In the laboratory, CsVCl3 (hexagonal, CsNiCl3 type) shows a unit cell of a = 7.23 Å, c = 6.03 Å. According to lab measurements, PdIn (Pm-3m, B2) has a unit cell of a = 3.249 Å. According to lab measurements, Ag2S (high-temperature cubic, 523 K) has a unit cell of a = 4.88 Å. In the laboratory, PrOCl (P4/nmm, PbFCl type) shows a unit cell of a = 4.051 Å, c = 6.81 Å. In the laboratory, Mg0.75Fe0.25O (magnesiowustite) shows a unit cell of a = 4.24 Å. In the laboratory, Na13H3Cu4(H2O)2(CuW9O34)2(H2O)39 shows a unit cell of a = 13.054 Å, b = 17.729 Å, c = 20.998 Å. According to lab measurements, Cd3Cu4 (fcc) has a unit cell of a = 25.871 Å. In the laboratory, Mg2Al2SiO5(OH)4 (amesite) shows a unit cell of a = 5.31 Å, b = 9.212 Å, c = 14.4 Å. In the laboratory, BaSi2O5 (orthorhombic) shows a unit cell of c = 13.523 Å. According to lab measurements, BaTiO3 (cubic perovskite) has a unit cell of a = 4.01 Å. In the laboratory, TiSi shows a unit cell of b = 3.638 Å. In the laboratory, Cr (Cr3Si type) shows a unit cell of a = 4.588 Å. According to lab measurements, LiVPO4F (triclinic) has a unit cell of a = 5.17 Å, b = 5.308 Å, c = 7.263 Å. In the laboratory, MnSe (Fm-3m, alpha, NaCl type) shows a unit cell of a = 5.463 Å. In the laboratory, Cu2FeSnS4 (I-42m, stannite) shows a unit cell of a = 5.47 Å, c = 10.74 Å. According to lab measurements, K2(UO2)2V2O8 (anhydrous carnotite, synthetic) has a unit cell of c = 6.59 Å.